Experiment gives Bi1.5Pb0.5Sr2Ca2Cu3O10 (powder, high-Tc phase, pseudotetragonal, nominal composition, oxygen content not determined, 298 K) a unit cell of a = 5.41 Å, c = 37.18 Å.
Experiments find that Ag3Hg2 (paraschachnerite) has a unit cell of a = 2.961 Å, b = 5.13 Å, c = 4.83 Å.
Experiment gives Co3Sn2S2 (rhombohedral, hexagonal setting) a unit cell of c = 13.166 Å.
Experiments find that NiAsS (gersdorfite, cubic) has a unit cell of a = 5.693 Å.
Experiment gives (NH4)2Ga2(PO4)(HPO4)F3 (orthorhombic) a unit cell of a = 12.497 Å, b = 7.702 Å, c = 9.846 Å.
Experiment gives Fe4N (γ' antiperovskite) a unit cell of a = 3.797 Å.
Experiment gives Hf2InC (P63/mmc, Cr2AlC type) a unit cell of c = 14.73 Å.
Experiments find that Cu (Fm-3m, fcc) has a unit cell of a = 3.617 Å.
Experiments find that Ta2Si (tetragonal) has a unit cell of c = 5 Å.
Experiments find that LaGaO3 (E2_1 (perovskite type)) has a unit cell of a = 3.9 Å.
Experiment gives Mn11Si19 (P-4n2, 298 K) a unit cell of c = 47.9 Å.
Experiment gives NaBH4 (face-centred cubic) a unit cell of a = 6.14 Å.
Experiments find that Cu2CdSiS4 (low-temperature, orthorhombic) has a unit cell of c = 6.258 Å.
Experiments find that Au64.2Sn21.3Pr14.5 (1/1 approximant, Tsai-type) has a unit cell of a = 15.16 Å.
Experiment gives Be3Al2Si6O18 (beryl) a unit cell of a = 9.19 Å, c = 9.19 Å.
Experiment gives PtTe2 (CdI2 type) a unit cell of a = 4.018 Å, c = 5.212 Å.
Experiment gives Mg2P4O12(H2O)8 a unit cell of a = 8.74 Å, b = 7.139 Å, c = 7.103 Å.
Experiments find that Mg3TeO6 (R-3) has a unit cell of a = 8.615 Å, c = 10.315 Å.
Experiment gives DyCo4B (P6/mmm, CeCo4B type, 298 K) a unit cell of c = 6.885 Å.
Experiment gives Cu8GeSe4Te2 (F-43m, cubic argyrodite type) a unit cell of a = 10.43 Å.
Experiments find that U (P42/mnm, β, above 668 C) has a unit cell of a = 10.759 Å, c = 5.656 Å.
Experiment gives AmTe (Fm-3m, NaCl type, 298 K) a unit cell of a = 6.176 Å.
Experiments find that La2S3 (I-43d, D7_3) has a unit cell of a = 8.724 Å.
Experiments find that AgCuSe (orthorhombic, 373 K) has a unit cell of a = 4.11 Å, b = 20.481 Å, c = 6.307 Å.
Experiment gives Hf2GaSb3 (tetragonal) a unit cell of a = 3.898 Å, c = 8.627 Å.
Experiment gives CrVO4 (P42/mnm, rutile, high-pressure phase) a unit cell of a = 4.551 Å, c = 2.844 Å.
Experiments find that Al3(UO2)(PO4)3(OH)2(H2O)13 (moreauite) has a unit cell of a = 23.41 Å, b = 21.44 Å, c = 18.34 Å.
Experiments find that AgGaS2 (chalcopyrite) has a unit cell of a = 5.758 Å, c = 10.306 Å.
Experiments find that OsPS (arsenopyrite type, 298 K) has a unit cell of a = 5.771 Å.
Experiment gives Y6FeGe2S14 (hexagonal) a unit cell of a = 9.76 Å.
Experiment gives CoTe2 (marcasite (C18)) a unit cell of a = 3.88 Å, b = 5.3 Å, c = 6.3 Å.
Experiments find that NiPbF6 (R-3, LiSbF6 type, 298 K) has a unit cell of a = 5.21 Å, c = 14 Å.